{"formula": "Cu3AsS4 (Pmn21, at 400 nm, enargite, R2, maximum, polarised)", "source": "experimental", "reflectance [%]": 30}
{"formula": "TiN (at 600 nm)", "source": "experimental", "reflectance [%]": 62}
{"formula": "Bi (at 589 nm, trigonal)", "source": "experimental", "reflectance [%]": 68.8}
{"formula": "AgHgAsS3 (C2/c, at 640 nm, laffittite, R2, higher of two polarisations)", "source": "experimental", "reflectance [%]": 29.4}
{"formula": "MoS2 (at 546 nm, molybdenite, in the basal plane)", "source": "experimental", "reflectance [%]": 38.6}
{"formula": "GaP (at 206.6 nm)", "source": "experimental", "reflectance [%]": 58.3}
{"formula": "InP (at 24000 nm, polished surface)", "source": "experimental", "reflectance [%]": 16}
{"formula": "Au (film, at 550 nm)", "source": "experimental", "reflectance [%]": 82}
{"formula": "Cu2FeSnS4 (at 700 nm, stannite, maximum)", "source": "experimental", "reflectance [%]": 27}
{"formula": "Cu4Fe5S8 (at 700 nm, haycockite, R2, polished section)", "source": "experimental", "reflectance [%]": 39.8}
{"formula": "Co (at 600 nm)", "source": "experimental", "reflectance [%]": 67}
{"formula": "Ag4MnSb2S6 (P21/c, at 400 nm, samsonite, R1, lower value of anisotropic polished section)", "source": "experimental", "reflectance [%]": 36.2}
{"formula": "HgS (at 546 nm, cinnabar, in the basal plane)", "source": "experimental", "reflectance [%]": 24.7}
{"formula": "FeTa2O6 (at 400 nm, tapiolite, mean over grains, unpolarised, in air, natural mineral)", "source": "experimental", "reflectance [%]": 16.5}
{"formula": "Cu9Fe8S16 (I-43m, at 640 nm, talnakhite)", "source": "experimental", "reflectance [%]": 43}
{"formula": "CuAl2 (I4/mcm, at 640 nm, khatyrkite, R1 of polarised pair R1-R2, natural crystal with minor Zn)", "source": "experimental", "reflectance [%]": 70.7}
{"formula": "MnO(OH) (at 550 nm, manganite, least principal value)", "source": "experimental", "reflectance [%]": 14.8}
{"formula": "C (graphite, white light (3050 K source), relative to pyrite 54.5%, mean over orientations, 298 K)", "source": "experimental", "reflectance [%]": 12.5}
{"formula": "GaP (at 1800 nm)", "source": "experimental", "reflectance [%]": 26}
{"formula": "PbFe4O7 (P312, at 650 nm, plumboferrite, higher of two polarisations)", "source": "experimental", "reflectance [%]": 22.8}
{"formula": "Cu (film, at 10000 nm, freshly evaporated)", "source": "experimental", "reflectance [%]": 98.9}
{"formula": "NiAs (at 600 nm, nickeline, unpolarised light, mean of many measurements, polished natural mineral)", "source": "experimental", "reflectance [%]": 56.2}
{"formula": "C (Fd-3m, at 2500 nm, diamond)", "source": "experimental", "reflectance [%]": 16.7}
{"formula": "SiO2 (at 22000 nm, quartz, in the basal plane)", "source": "experimental", "reflectance [%]": 59.3}
{"formula": "Ti3O5 (at 589 nm, anosovite, minimum of anisotropic reflectance)", "source": "experimental", "reflectance [%]": 9.4}
{"formula": "Bi2Te3 (R-3m, at 640 nm, tellurobismuthite, R1 of bireflectance pair, polished section)", "source": "experimental", "reflectance [%]": 62}
{"formula": "Na0.3CrS2(H2O) (at 640 nm, schöllhornite, R1, lower value of bireflectant section)", "source": "experimental", "reflectance [%]": 15}
{"formula": "InAs (at 619.9 nm, derived from measured dielectric function)", "source": "experimental", "reflectance [%]": 37}
{"formula": "Ga (at 589 nm)", "source": "experimental", "reflectance [%]": 71.3}
{"formula": "Rh (film, at 400 nm, fresh vacuum-evaporated surface)", "source": "experimental", "reflectance [%]": 77.6}
{"formula": "CoAs3 (Im-3, at 640 nm, skutterudite, natural mineral, polished section)", "source": "experimental", "reflectance [%]": 53}
{"formula": "Cu3AsS4 (Pmn21, at 700 nm, enargite, R2, maximum, polarised)", "source": "experimental", "reflectance [%]": 30.3}